Values from experiment

According to lab measurements, Mg has a heat of fusion of 8.8 kJ/mol.
According to lab measurements, MgCl2 (R-3m, chloromagnesite) has a heat of fusion of 43 kJ/mol.
In the laboratory, Cd (hcp) shows a heat of fusion of 6.4 kJ/mol.
According to lab measurements, Ho (β) has a heat of fusion of 12 kJ/mol.
In the laboratory, CoAl shows a heat of fusion of 63 kJ/mol.
In the laboratory, Pt shows a heat of fusion of 22 kJ/mol.
According to lab measurements, Al has a heat of fusion of 11 kJ/mol.
According to lab measurements, NaBr has a heat of fusion of 26 kJ/mol.
In the laboratory, Cd (P63/mmc, hcp) shows a heat of fusion of 6.4 kJ/mol.
According to lab measurements, EuF3 has a heat of fusion of 53 kJ/mol.
In the laboratory, Na2CO3 shows a heat of fusion of 30 kJ/mol.
In the laboratory, Y shows a heat of fusion of 11 kJ/mol.
According to lab measurements, KCl (Fm-3m, NaCl type) has a heat of fusion of 27 kJ/mol.
In the laboratory, Na2SO4 (hexagonal) shows a heat of fusion of 24 kJ/mol.
In the laboratory, HgI2 (orthorhombic) shows a heat of fusion of 19 kJ/mol.
In the laboratory, Zn shows a heat of fusion of 7.3 kJ/mol.
According to lab measurements, NH4NO3 (solid) has a heat of fusion of 5.9 kJ/mol.
According to lab measurements, Ni(NO3)2(H2O)6 has a heat of fusion of 49 kJ/mol.
According to lab measurements, NaNO3 (I) has a heat of fusion of 16 kJ/mol.
According to lab measurements, CaSiO3 has a heat of fusion of 56 kJ/mol.
In the laboratory, Tl shows a heat of fusion of 4.1 kJ/mol.
According to lab measurements, P (white α) has a heat of fusion of 0.63 kJ/mol.
According to lab measurements, Mg has a heat of fusion of 8.5 kJ/mol.
In the laboratory, P4O10 shows a heat of fusion of 27 kJ/mol.
In the laboratory, Bi shows a heat of fusion of 11 kJ/mol.
In the laboratory, CO (solid) shows a heat of fusion of 0.84 kJ/mol.
In the laboratory, Zn (P63/mmc, hcp) shows a heat of fusion of 7.5 kJ/mol.
According to lab measurements, PbClF (tetragonal) has a heat of fusion of 37 kJ/mol.
In the laboratory, Cd (P63/mmc, hcp (A3)) shows a heat of fusion of 6.4 kJ/mol.
In the laboratory, Re2O7 shows a heat of fusion of 64 kJ/mol.
According to lab measurements, Co has a heat of fusion of 15 kJ/mol.
According to lab measurements, K has a heat of fusion of 2.4 kJ/mol.